| Material | $E_g$ (eV) |
|---|---|
| ZnSiAs2 | 1.7 |
| RhAs2 | 1.15 |